Measurements on Mn(IO3)2 (298 K) yield a standard entropy of 255.2 J/(mol K). Measurements on Cu (native copper, 298 K) yield a standard entropy of 33.15 J/(mol K). By experiment, one obtains for BaCO3 (α, witherite, 298 K) a standard entropy of 112 J/(mol K). By experiment, one obtains for Al2O3(H2O) (diaspore, 298 K) a standard entropy of 70.7 J/(mol K).